composition & method & Grüneisen parameter \\
\hline
Pt (fcc) & experiment & 2.54 \\
UO2 (Fm-3m, fluorite, thermodynamic, from measured expansion, bulk modulus and heat capacity, 296 K) & experiment & 1.949 \\
Al2O3 (thermodynamic gamma) & experiment & 1.28 \\
SrF2 (high-temperature value) & experiment & 1.65 \\
Cu (normal density) & experiment & 2 \\
Cu (from expansion, compressibility and specific heat) & experiment & 1.9 \\
Nb (bcc) & experiment & 1.6 \\
Co & experiment & 1.87 \\
Pd & experiment & 2.26 \\
Y2O3 (polycrystal, cubic, 298 K) & experiment & 1.164 \\
Mg1.6Fe0.4SiO4 (Fd-3m, spinel, thermal gamma from thermochemical data) & experiment & 1.2 \\
Cr2O3 (R-3c, α-Al2O3 type (trigonal), from Hill average bulk modulus, 293 K) & experiment & 1.251 \\
Mg1.8Fe0.2SiO4 (Pnma, olivine, 600 K) & experiment & 1.16 \\
Ir & experiment & 2.39 \\
SiO2 (amorphous, vitreous, from measured expansivity and heat capacity, 70 K) & experiment & -0.208 \\
Al (293 K) & experiment & 2.18 \\
MgAl2O4 (fcc, high-temperature value) & experiment & 1.41 \\
Pd (derived from expansion, compressibility and heat capacity) & experiment & 2.23 \\
Co & experiment & 1.97 \\
(Mg0.4Fe0.6)2SiO4 (spinel, thermodynamic, from measured Cp) & experiment & 1.23 \\
CsBr (Pm-3m, CsCl structure, 300 K) & experiment & 2.026 \\
KI (Fm-3m, rocksalt, low-temperature limit) & experiment & 0.28 \\
Na (from thermal expansion data, 298 K) & experiment & 1.25 \\
KMgF3 (thermodynamic, from αK_T/ρC_V) & experiment & 1.83 \\
NaI (Fm-3m, rock salt, thermodynamic, 295 K) & experiment & 1.715 \\
W (at normal volume (V/V0 = 1)) & experiment & 1.55 \\
Cd & experiment & 2.27 \\
CsI (CsCl type, 200 K) & experiment & 2 \\
Bi (rhombohedral, 293 K) & experiment & 1.05 \\
Au (fcc) & experiment & 3.17 \\
CuCl (F-43m, zincblende, low-temperature limit, from thermal expansion) & experiment & -2.3 \\
RbCl (Fm-3m, rock salt, 300 K) & experiment & 1.549 \\